Reported measurements

formula & method & superconducting temperature [K] \\
\hline
Ta0.983O0.017 (Im-3m, A2) & experiment & 3.78 \\
YbBa2Cu3O7 (orthorhombic YBa2Cu3O7 type, resistive midpoint, oxygen content 7-y) & experiment & 87 \\
La (α) & experiment & 4.9 \\
La1.85Sr0.15CuO4 (optimal stoichiometry) & experiment & 37 \\
TlBa2Ca3Cu4O10.5 & experiment & 122 \\
Hg0.9W0.1Ba2CuO4.2 (1201, midpoint, as synthesised) & experiment & 83 \\
RbBi2 (Fd-3m, C15) & experiment & 4.2 \\
EuBa2Cu3O7 (slightly oxygen deficient, O7-x with x not stated; transition width below 1 K) & experiment & 94 \\
Au0.05Zr0.95 (P63/mmc, A3) & experiment & 1.65 \\
YBa2Cu3O7 (film, orthorhombic, zero resistance, onset 90 K; oxygen-deficient O7-x, x not stated; film composition Y0.91Ba2Cu3) & experiment & 82 \\
TaS2 (2H, thinnest exfoliated flake, about 3.5 nm) & experiment & 2.2 \\
RuSr2YCu2O8 (P4/mbm, oxygen-deficient) & experiment & 39 \\
(W0.6Ru0.4)80P20 (amorphous, melt-quenched metallic glass) & experiment & 4.25 \\
Tl2Ba2Ca2Cu3O10 (Tl-2223, zero pressure, approximate) & experiment & 129 \\
Bi2Sr2CaCu2O8 (overdoped with excess oxygen, hole concentration p = 0.193) & experiment & 83 \\
Ir (Fm-3m, A1) & experiment & 0.1125 \\
Nb0.163Ta0.157Ti0.169Zr0.171Hf0.175V0.165 (bcc) & experiment & 5.1 \\
Sn (β-tin) & experiment & 3.7 \\
NbN (Fm-3m, NaCl type, not strictly stoichiometric) & experiment & 17.3 \\
In (film, heavily disordered, vapor quenched onto substrate below 6 K) & experiment & 4.65 \\
Nb0.75Zr0.25 (cubic) & experiment & 11 \\
Nb3Ge (film, ion-beam sputtered, annealed at 750 C, highest value) & experiment & 16 \\
C2Y (tetragonal) & experiment & 3.75 \\
La0.5Y0.5B6 & experiment & 1.6 \\